For AlN, $E_g$ = 6.2 eV.

The band gap of SrAlSi is 0 eV, as it is metallic.